Experiment gives PrO2 (Fm-3m, fluorite) a unit cell of a = 5.394 Å.